In the laboratory, SiC (300 K) shows a thermal conductivity of 450 W/(m K). According to lab measurements, Zr (cladding metal, usually about 1% Hf) has a thermal conductivity of 23.8 W/(m K). In the laboratory, SiO2 (amorphous, fused silica, 373 K) shows a thermal conductivity of 1.47 W/(m K). According to lab measurements, AgGaS2 has a thermal conductivity of 1.4 W/(m K). According to lab measurements, CaCO3 (R-3c, calcite, along c, 373 K) has a thermal conductivity of 3.01 W/(m K). According to lab measurements, U (polycrystal, 293 K) has a thermal conductivity of 27.4 W/(m K). In the laboratory, HfB2 (ceramic, hot-pressed at 2000 C, no additive, 673 K) shows a thermal conductivity of 96.1 W/(m K). According to lab measurements, Si3N4 (ceramic, sintered reaction-bonded, average of commercial grades) has a thermal conductivity of 30 W/(m K). According to lab measurements, Au (solid at melting point, 1336 K) has a thermal conductivity of 247 W/(m K). In the laboratory, Al (273 K) shows a thermal conductivity of 232 W/(m K). In the laboratory, UO2 (ceramic, 0% porosity, 1273 K) shows a thermal conductivity of 3.3 W/(m K). In the laboratory, WC (298 K) shows a thermal conductivity of 179 W/(m K).